{"formula": "La3Ga5.5Nb0.5O14 (langanite)", "source": "lab-measured", "piezoelectric coefficient e14 [C/m²]": 0.061}
{"formula": "Bi12SiO20 (I23, cubic)", "source": "lab-measured", "piezoelectric coefficient e14 [C/m²]": 1}
{"formula": "CdTe (F-43m, sphalerite)", "source": "lab-measured", "piezoelectric coefficient e14 [C/m²]": 0.034}